NaCl (for Al) | measured | heat of adsorption 0.6 eV